Measured properties

Task: give the experimental result for Na (Im-3m, bcc, 90 K).
Answer: Young's modulus 8.92 GPa

Q: What Young's modulus has been measured for TiC (from single-crystal elastic compliances, along [111], 298 K)?
A: 429 GPa.

Q: What Young's modulus has been measured for KPb2Cl5 (P21/c, E2, approximate)?
A: 24.9 GPa.

Task: give the experimental result for Pb (rolled, approximate typical value).
Answer: Young's modulus 16 GPa

Q: What Young's modulus has been measured for ZrO2 (ceramic, typical biomaterial ceramic)?
A: 220 GPa.

Q: What Young's modulus has been measured for MgO (along [111], 293 K)?
A: 345.8 GPa.

Q: What Young's modulus has been measured for SiC (ceramic, sintered with Al2O3 additive)?
A: 440 GPa.

Task: give the experimental result for Al.
Answer: Young's modulus 71.6 GPa

Task: give the experimental result for SiC (ceramic, α (4H reflection used), hot isostatically pressed, ground lengthwise).
Answer: Young's modulus 399.9 GPa

Task: give the experimental result for MoS2 (monolayer, suspended monolayer, in the basal plane).
Answer: Young's modulus 270 GPa

Q: What Young's modulus has been measured for TiC (cubic)?
A: 448 GPa.

Q: What Young's modulus has been measured for Al2O3 (fibre, tensile modulus)?
A: 379 GPa.

Q: What Young's modulus has been measured for Al6Si2O13 (ceramic, mullite, approximate)?
A: 230 GPa.

Task: give the experimental result for Fe72.5Ga27.5 (Fm-3m, DO3, along [111]).
Answer: Young's modulus 290.29 GPa

Task: give the experimental result for Cu (polycrystal, tough-pitch copper, hard (cold-worked)).
Answer: Young's modulus 116.9 GPa

Task: give the experimental result for Si3N4 (ceramic, sintered, Y2O3 additive).
Answer: Young's modulus 276 GPa

Task: give the experimental result for Co (polycrystal, 5 um grain size).
Answer: Young's modulus 207 GPa

Q: What Young's modulus has been measured for Ti2SC (211 MAX phase)?
A: 290 GPa.

Task: give the experimental result for Fe (Im-3m, α, bcc, guide value, depends on purity and microstructure, 293 K).
Answer: Young's modulus 197 GPa

Q: What Young's modulus has been measured for Al2O3 (ceramic, 99.5% dense)?
A: 372 GPa.

Q: What Young's modulus has been measured for GdPdBi (polycrystal, half-Heusler, spark plasma sintered)?
A: 102 GPa.

Q: What Young's modulus has been measured for Au (polycrystal, 300 K)?
A: 79.5 GPa.

Task: give the experimental result for Al2O3 (ceramic, varies with manufacturing process).
Answer: Young's modulus 380 GPa

Task: give the experimental result for Y2BaCuO5 (along c).
Answer: Young's modulus 213.2 GPa

Task: give the experimental result for Ge28Sb12Se60 (amorphous).
Answer: Young's modulus 21.377 GPa

Task: give the experimental result for Pb.
Answer: Young's modulus 14.7 GPa

Q: What Young's modulus has been measured for SiC (ceramic, hot-pressed, Al2O3 additive)?
A: 449 GPa.

Task: give the experimental result for SiC (ceramic, densified with 0.5 wt% B4C and 2 wt% C, mostly 6H with some 15R, 298 K).
Answer: Young's modulus 421 GPa

Q: What Young's modulus has been measured for Si3B3N5C5 (amorphous, polymer-derived, bulk density 1.95 g/cm3)?
A: 127 GPa.

Q: What Young's modulus has been measured for Ti (unalloyed titanium)?
A: 110 GPa.

Task: give the experimental result for Er.
Answer: Young's modulus 74.75 GPa

Task: give the experimental result for BaTiO3 (ceramic, poled piezoelectric ceramic).
Answer: Young's modulus 110 GPa